By experiment, one obtains for AlN (ceramic, polycrystalline ceramic, approximate, 298 K) a thermal conductivity of 170 W/(m K).

Measurements on Yb0.35Co4Sb12 (Im-3, polycrystal, skutterudite, n-type, ball-milled and hot-pressed, 200-500 nm grains, 298 K) yield a thermal conductivity of 2.7 W/(m K).

By experiment, one obtains for ZnS (cubic, 298 K) a thermal conductivity of 26.6 W/(m K).

Measurements on Bi0.88Sb0.12 (polycrystal, fine-grained, particle size 1-5 um, arc-plasma prepared, 298 K) yield a thermal conductivity of 1.2 W/(m K).

By experiment, one obtains for Ru (P63/mmc, hcp, 273 K) a thermal conductivity of 119 W/(m K).

By experiment, one obtains for Pb (at STP) a thermal conductivity of 34.6 W/(m K).

Measurements on SnS (lattice part, before Se alloying, 298 K) yield a thermal conductivity of 3.03 W/(m K).

By experiment, one obtains for C (Fd-3m, diamond, type I, 293 K) a thermal conductivity of 900 W/(m K).

Measurements on SrTiO3 (along [100], 300 K) yield a thermal conductivity of 12 W/(m K).

Measurements on Pb (very pure, 83 K) yield a thermal conductivity of 38 W/(m K).

By experiment, one obtains for Pb (103 K) a thermal conductivity of 38.9 W/(m K).

Measurements on Al (99.99% pure, 273.2 K) yield a thermal conductivity of 228 W/(m K).

By experiment, one obtains for LiCaAlF6 (along a) a thermal conductivity of 4.6 W/(m K).

By experiment, one obtains for U (298 K) a thermal conductivity of 29.85 W/(m K).

By experiment, one obtains for Au0.899Pt0.101 (293 K) a thermal conductivity of 54.5 W/(m K).

Measurements on Zn (commercial purity) yield a thermal conductivity of 107.3 W/(m K).

By experiment, one obtains for SiB4 (R-3m, polycrystal, boron-carbide type, 373 K) a thermal conductivity of 5.9 W/(m K).

By experiment, one obtains for C (graphite, pyrolytic, along c, 2000 K) a thermal conductivity of 0.81 W/(m K).

Measurements on GaP (cubic, 250 K) yield a thermal conductivity of 120 W/(m K).

By experiment, one obtains for Si3N4 (ceramic, hot-pressed 1900 °C, 4 wt% Al2O3 additive, 298 K) a thermal conductivity of 13 W/(m K).

By experiment, one obtains for Y4Al2O9 (ceramic, monoclinic, 1273 K) a thermal conductivity of 1.81 W/(m K).

By experiment, one obtains for Au0.107Cu0.893 (composition converted from weight %, 273.15 K) a thermal conductivity of 90.7 W/(m K).

Measurements on ZnS (300 K) yield a thermal conductivity of 25.1 W/(m K).

By experiment, one obtains for Si0.7Ge0.3 (298 K) a thermal conductivity of 8 W/(m K).